Au0.622Ag0.378 by measurement -> melting point 1029 °C
S16N2 by measurement -> melting point 122 °C
Pb2V2O7 by measurement -> melting point 722 °C
RbAlCl4 by measurement -> melting point 332 °C
CaB4O7 (congruent) by measurement -> melting point 986 °C
Ag3Sn (Cu3Ti type (oP8), incongruent) by measurement -> melting point 480 °C
K2ZnCl4 by measurement -> melting point 450 °C
PtF6 by measurement -> melting point 57 °C
GaAs (under 0.7 atm As vapor) by measurement -> melting point 1238 °C
KAuCl4 (monoclinic) by measurement -> melting point 357 °C
PtSn2 (incongruent) by measurement -> melting point 743 °C
Na2Mg3(SO4)4 (incongruent) by measurement -> melting point 818 °C